Reported measurements

Experiments find that Hf0.248Zr0.752TiO4 (ceramic, low-temperature form, slowly cooled from 1200 C) has a unit cell of a = 4.797 Å, b = 5.453 Å, c = 5.032 Å.
Experiment gives LaMnSi2 (TbFeSi2 type) a unit cell of a = 4.191 Å, b = 17.88 Å, c = 4.073 Å.
Experiment gives FeSe (bulk, unstrained) a unit cell of a = 3.765 Å.
Experiments find that LiCd (Fd-3m, B32 (NaTl type)) has a unit cell of a = 6.687 Å.
Experiment gives Ho5B2C5 a unit cell of a = 8.033 Å, c = 10.812 Å.
Experiment gives Cl (Cl type, below -102 °C) a unit cell of a = 6.24 Å, b = 4.48 Å, c = 8.26 Å.
Experiment gives Rb2Pt(CN)4(FHF)0.29(H2O)1.67 (preliminary) a unit cell of c = 5.78 Å.
Experiments find that Ni51.2Mn31.1Ga17.7 (cubic austenite, above martensitic transition near 446 K) has a unit cell of a = 5.91 Å.
Experiment gives CuNMn3 (Pm-3m, cubic antiperovskite) a unit cell of a = 3.907 Å.
Experiments find that NiAg4(P3O9)2(H2O)6 has a unit cell of a = 9.209 Å, b = 8.053 Å, c = 6.841 Å.
Experiment gives Ni52.2Mn34.3In13.5 (Pm-3m, powder, B2, melt-spun ribbon, austenite, 298 K) a unit cell of a = 2.993 Å.
Experiment gives Nd3NiGe2 (La3NiGe2 type) a unit cell of a = 11.764 Å, b = 4.279 Å, c = 11.593 Å.
Experiment gives Ho (P63/mmc, hcp, 299 K) a unit cell of c = 5.628 Å.
Experiments find that As2O3 (claudetite II) has a unit cell of b = 4.645 Å.
Experiments find that Lu2Fe14B has a unit cell of a = 8.71 Å, c = 11.88 Å.
Experiment gives CoSn (hexagonal) a unit cell of a = 5.279 Å, c = 4.259 Å.